compound	heat of fusion (lab-measured) [kJ/mol]
CuFeO2	64.36
B2O3	24.56
MgZn2	42.9
ReF6	4.635
KNO2	17
FeO (enthalpy term of linear free energy of melting)	31.39
InSb	48.1
Ca3(BO3)2 (R-3c)	148.53
Na	2.63
AlCl3 (CrCl3 type)	36
Zr (β (body-centered cubic))	18.83
Tl	4.1
Ag	11.42
Ag	12
H2SeO4 (orthorhombic)	14.43
TcF6	4.6